{"formula": "Ni1.5FeTi0.5O4 (approximate)", "source": "experimental", "Curie temperature [°C]": 280}
{"formula": "MnFe0.5Cr1.5O4 (spinel)", "source": "experimental", "Curie temperature [°C]": -49}